Reported measurements

Si (average over directions, light holes) by measurement -> hole mass 0.16 m_e